Reported measurements

Researchers measured NaAlSi3O8 (P-1, at 589 nm, albite, natural, Ab 97.0 mol%, greatest principal value) and found that its refractive index is 1.54. When SiO2 (at 589 nm, β-quartz, along c, 853 K) is measured, the refractive index is 1.54.